Values from experiment

- W (filament): Young's modulus (lab-measured) 406.8 GPa
- Fe (1273 K): Young's modulus (lab-measured) 107.87 GPa
- Mo (wire, 298 K): Young's modulus (lab-measured) 365 GPa
- SiO2 (amorphous, silica glass filament, 298 K): Young's modulus (lab-measured) 75.8 GPa
- Cu (polycrystal, hard drawn): Young's modulus (lab-measured) 117 GPa
- Fe (along [100]): Young's modulus (lab-measured) 132.39 GPa
- Si3N4 (ceramic, hot isostatically pressed, 4 wt% yttria additive): Young's modulus (lab-measured) 310 GPa
- Cu (polycrystal, nanocrystalline, 26 nm grains, ball-milled, fully dense): Young's modulus (lab-measured) 107 GPa
- Pb (bulk reference value): Young's modulus (lab-measured) 16 GPa
- TiO2 (P42/mnm, (001) face, rutile, indentation modulus, 0.05 wt% Nb-doped, Poisson's ratio 0.25 assumed, along c): Young's modulus (lab-measured) 409 GPa
- LaF3: Young's modulus (lab-measured) 120 GPa
- Cr (bulk, 300 K): Young's modulus (lab-measured) 279 GPa
- Cu0.726Zn0.274 (polycrystal, minimum over directions in textured polycrystal, 298 K): Young's modulus (lab-measured) 99 GPa
- TiO2 (ceramic): Young's modulus (lab-measured) 290 GPa
- BeO (polycrystal average from single-crystal values, 298 K): Young's modulus (lab-measured) 394 GPa
- ZnS (ceramic, transparent ceramic): Young's modulus (lab-measured) 75 GPa